{"formula": "FeAl(PO4)(OH)2(H2O) (childrenite, orthorhombic, calculated from cell)", "source": "lab-measured", "density [g/cm³]": 3.186}
{"formula": "Ag (cubic)", "source": "lab-measured", "density [g/cm³]": 10.5}
{"formula": "Nb (298.15 K)", "source": "lab-measured", "density [g/cm³]": 8.61}
{"formula": "(NH4)2UO2(SO4)2(H2O)2 (294.65 K)", "source": "lab-measured", "density [g/cm³]": 3.0131}
{"formula": "TeF6 (82 K)", "source": "lab-measured", "density [g/cm³]": 4.006}
{"formula": "PmPO4 (calculated from X-ray cell)", "source": "lab-measured", "density [g/cm³]": 5.62}
{"formula": "Ca5(PO4)3OH (hydroxyapatite)", "source": "lab-measured", "density [g/cm³]": 3.15}
{"formula": "VB2 (specific gravity)", "source": "lab-measured", "density [g/cm³]": 5}
{"formula": "Ba4Ge2PbSe8Br2 (calculated from X-ray cell)", "source": "lab-measured", "density [g/cm³]": 5.223}
{"formula": "Ni2O3", "source": "lab-measured", "density [g/cm³]": 4.8}
{"formula": "Li2S (Fm-3m, fluorite)", "source": "lab-measured", "density [g/cm³]": 1.63}
{"formula": "Sc2Si2O7", "source": "lab-measured", "density [g/cm³]": 3.39}
{"formula": "YPrPbSi2S8 (trigonal, calculated from X-ray cell)", "source": "lab-measured", "density [g/cm³]": 4.133}
{"formula": "HfO2 (film, anodic passive film on the metal)", "source": "lab-measured", "density [g/cm³]": 10}
{"formula": "Ti(IO3)4 (305 K)", "source": "lab-measured", "density [g/cm³]": 4.08}
{"formula": "PbSO4 (Pnma, anglesite)", "source": "lab-measured", "density [g/cm³]": 6.321}
{"formula": "Li2CO3 (specific gravity, 290.65 K)", "source": "lab-measured", "density [g/cm³]": 2.111}
{"formula": "Ni3Se2 (R32, rhombohedral)", "source": "lab-measured", "density [g/cm³]": 7.2}
{"formula": "K3(UO2)2F7(H2O)2 (monoclinic, 293 K)", "source": "lab-measured", "density [g/cm³]": 4.108}
{"formula": "CaB2Si2O8 (Pnma, danburite, calculated from X-ray cell)", "source": "lab-measured", "density [g/cm³]": 3}
{"formula": "SrCO3 (Pnma, strontianite)", "source": "lab-measured", "density [g/cm³]": 3.843}
{"formula": "Mg3P2 (cubic, 298 K)", "source": "lab-measured", "density [g/cm³]": 2.06}
{"formula": "NaH (Fm-3m, rock-salt)", "source": "lab-measured", "density [g/cm³]": 1.4}
{"formula": "Cu(NH3)6I2", "source": "lab-measured", "density [g/cm³]": 2.14}